Experimental results

Measurements on NaFeAs (slightly Na-deficient) yield a superconducting temperature of 23 K.